Reported measurements

Researchers measured ThO2 (Fm-3m, fluorite type, mean coefficient on heating, labelled alpha-1000) and found that its linear thermal expansion coefficient is 9.3 10⁻⁶/K.

When Mo (approximate) is measured, the linear thermal expansion coefficient is 5.1 10⁻⁶/K.

When Au (1300 K) is measured, the linear thermal expansion coefficient is 22 10⁻⁶/K.

When Ge (4 K) is measured, the linear thermal expansion coefficient is 0.0005 10⁻⁶/K.

When LiSrAlF6 (P-31c, trigonal, along a, 300 K) is measured, the linear thermal expansion coefficient is 25 10⁻⁶/K.

Researchers measured Zr (α, in the basal plane, 473 K) and found that its linear thermal expansion coefficient is 6 10⁻⁶/K.

Researchers measured Al6Si2O13 (mullite, along a, 298 to 873 K) and found that its linear thermal expansion coefficient is 3 10⁻⁶/K.

Researchers measured AgI (in the basal plane, 273 K) and found that its linear thermal expansion coefficient is 0.1 10⁻⁶/K.